Measured properties

PbBi2S4 (Pnma, at 580 nm, galenobismutite, R1, polished section) was studied experimentally, and its reflectance equals 44.8 %.
NiS (at 625 nm, millerite, unpolarised, mean over natural ore grains) was studied experimentally, and its reflectance equals 55.8 %.
As measured, W (at 2500 nm, polished, near-normal incidence (10 deg), in vacuum, 2067 K) is found to have a reflectance of 82.3 %.
Al (at 250 nm, 99.996% purity) was studied experimentally, and its reflectance equals 85 %.
As measured, Cu (at 155 nm) is found to have a reflectance of 20.6 %.
TiO2 (P42/mnm, rutile, visible light, polished section, along c) was studied experimentally, and its reflectance equals 23 %.
As measured, Ag4MnSb2S6 (P21/c, at 400 nm, samsonite, R1, lower value of anisotropic polished section) is found to have a reflectance of 36.2 %.
As measured, Al (film, at 650 nm, 500 A opaque film on glass) is found to have a reflectance of 90 %.
As measured, ZnO (at 2500 nm) is found to have a reflectance of 11.2 %.
As measured, As2S3 (P21/c, at 580 nm, orpiment, R2, higher polarised reflectance) is found to have a reflectance of 26.4 %.
Ni (at 387.4 nm) was studied experimentally, and its reflectance equals 46.7 %.
As measured, Pd3Ag2S (P4332, at 650 nm, coldwellite) is found to have a reflectance of 45 %.
As measured, Mo (at 308 nm) is found to have a reflectance of 58.2 %.
Ir (at 579 nm) was studied experimentally, and its reflectance equals 75 %.
As measured, Co (at 2250 nm) is found to have a reflectance of 76 %.
Pb3As4S9 (P-1, at 580 nm, baumhauerite, R2, polarised, anisotropic section) was studied experimentally, and its reflectance equals 38.8 %.